Experimental results

composition	highest zone-centre phonon (measured) [cm⁻¹]
GaN (P63mc, wurtzite, E1 LO, 300 K)	742
KTaO3 (LO4 mode, normalized to zero stress, 2 K)	829